Experimental results

| composition | diffusion prefactor D0 [cm²/s], experimental |
|---|---|
| NaCl (for I, 865 to 1009 K) | 80 |
| Fe0.95V0.05 (α, chemical interdiffusion, for V, 1223 to 1523 K) | 3.9 |
| MgAl2O4 (Fd-3m, spinel, intrinsic, for O) | 0.89 |
| Pb (polycrystal, for Pb, 473 to 573 K) | 0.46 |